[measured] ZrN (fcc): superconducting temperature = -264 °C